- K2S6: heat of fusion (lab-measured) 6.3 kcal/mol
- BS2: heat of fusion (lab-measured) 8.9 kcal/mol
- Cs (bcc): heat of fusion (lab-measured) 0.52 kcal/mol
- Na3AlF6 (cryolite): heat of fusion (lab-measured) 25.64 kcal/mol
- Bi3Tl2: heat of fusion (lab-measured) 8.7 kcal/mol
- Ga: heat of fusion (lab-measured) 1.33 kcal/mol
- Co: heat of fusion (lab-measured) 3.75 kcal/mol
- As2Te3: heat of fusion (lab-measured) 11.2 kcal/mol
- AuCd: heat of fusion (lab-measured) 4.28 kcal/mol
- Zr: heat of fusion (lab-measured) 3.74 kcal/mol
- V2O5: heat of fusion (lab-measured) 15.56 kcal/mol
- NiCl2: heat of fusion (lab-measured) 18.5 kcal/mol
- NaCl: heat of fusion (lab-measured) 6.8 kcal/mol
- Tb: heat of fusion (lab-measured) 2.58 kcal/mol
- VO2 (β): heat of fusion (lab-measured) 13.6 kcal/mol
- PbCl2: heat of fusion (lab-measured) 5.81 kcal/mol
- Mg: heat of fusion (lab-measured) 2.2 kcal/mol
- Na2S2O3(H2O)5: heat of fusion (lab-measured) 9.3 kcal/mol
- PbO (yellow): heat of fusion (lab-measured) 6.1 kcal/mol
- CsMnCl3: heat of fusion (lab-measured) 15.7 kcal/mol
- Ar (solid, triple point): heat of fusion (lab-measured) 0.281 kcal/mol
- SbBr3: heat of fusion (lab-measured) 3.5 kcal/mol
- Gd: heat of fusion (lab-measured) 2.44 kcal/mol
- SO2 (triple point): heat of fusion (lab-measured) 1.769 kcal/mol
- H2O (ice, 273 K): heat of fusion (lab-measured) 1.44 kcal/mol
- KF (approximate): heat of fusion (lab-measured) 6.3 kcal/mol
- H2O (ice, approximate): heat of fusion (lab-measured) 1.44 kcal/mol
- K4P2O7: heat of fusion (lab-measured) 14 kcal/mol
- K2S: heat of fusion (lab-measured) 3.86 kcal/mol
- H2O (ice): heat of fusion (lab-measured) 1.4 kcal/mol
- TaBr5: heat of fusion (lab-measured) 10.9 kcal/mol
- Si (Fd-3m, diamond): heat of fusion (lab-measured) 12.1 kcal/mol